GaMo3 has no forbidden gap: it is a metal. For MoIr, the forbidden gap is zero. Mo6I2S6 is metallic, so its forbidden gap is 0 eV. Mo4P3 is metallic, so its forbidden gap is 0 eV. What is the forbidden gap of Mo0.5Ru0.5? It has none, as it is a metal. The conduction band of molybdenum ditelluride lies around 1.0 eV above its valence band.